AlBr3 (298 K) by measurement -> heat capacity 100.6 J/(mol K)
Ce (fcc) by measurement -> heat capacity 25.2 J/(mol K)
As by measurement -> heat capacity 25.5 J/(mol K)
Re (P63/mmc, hcp, 298 K) by measurement -> heat capacity 25.4 J/(mol K)
Hg2Br2 (I4/mmm, 298 K) by measurement -> heat capacity 104.6 J/(mol K)
Ni (mean over 0 to 100 C, 273 to 373 K) by measurement -> heat capacity 27 J/(mol K)
Al2O3 (ceramic, 99.5% pure alumina) by measurement -> heat capacity 81 J/(mol K)
NH4CN (298 K) by measurement -> heat capacity 134 J/(mol K)